Laboratory data

formula & method & resistivity [μΩ cm] \\
\hline
Cs (273 K) & experiment & 19 \\
ZrB (Fm-3m, NaCl type) & experiment & 30 \\
Ti (298 K) & experiment & 45 \\
NbTe2 (related to CdCl2 type, 298 K) & experiment & 280 \\
Fe (polycrystal, commercial ingot, 99.95 wt% Fe) & experiment & 10 \\
Mn (β, residual resistance subtracted, 298 K) & experiment & 91 \\
Re (273 K) & experiment & 20 \\
Li (printed as conductivity, 298 K) & experiment & 9.3 \\
Yb (100 K) & experiment & 20 \\
Cu (film, fcc, 298 K) & experiment & 2.4 \\
Pt0.909Rh0.091 (polycrystal, annealed, composition converted from wt%, 293 K) & experiment & 18 \\
Ta (ideal part, residual resistivity excluded, 273 K) & experiment & 12 \\
TiC & experiment & 61 \\
Pb (polycrystal, 100 K) & experiment & 6.4 \\
Os (291 K) & experiment & 10 \\
Cu (fcc, conductivity) & experiment & 1.8 \\